{"formula": "PuCl3 (hexagonal)", "source": "measured", "density [g/cm³]": 5.7}
{"formula": "Mg2SiO4 (298 K)", "source": "measured", "density [g/cm³]": 3.2}
{"formula": "Ca3(PO4)2 (R-3m, tuite)", "source": "measured", "density [g/cm³]": 3.5}
{"formula": "Cu2GeSe3 (tetragonal, experimental, not X-ray)", "source": "measured", "density [g/cm³]": 5.6}
{"formula": "Cu2O (cuprite)", "source": "measured", "density [g/cm³]": 6}
{"formula": "CaCO3 (R-3c, calcite, approximate specific gravity)", "source": "measured", "density [g/cm³]": 2.7}
{"formula": "Mo2NiB2", "source": "measured", "density [g/cm³]": 8.4}
{"formula": "SrB4O7 (orthorhombic)", "source": "measured", "density [g/cm³]": 4}